Bi₄Ge₃O₁₂ is known to have a band gap of approximately 4.1 eV.

BaSn(PO₄)₂ (Eg = 3.65 eV) is a wide-gap material.